Reported measurements

Measurements on Pt (fcc) yield a bulk modulus of 276 GPa.

Measurements on Ag (298 K) yield a bulk modulus of 99 GPa.

Measurements on V2O3 (R-3c, α-Al2O3 type (trigonal), adiabatic, Hill average, 273 K) yield a bulk modulus of 168 GPa.

Measurements on LiF (isothermal) yield a bulk modulus of 65 GPa.

By experiment, one obtains for Fe (Im-3m, α) a bulk modulus of 170 GPa.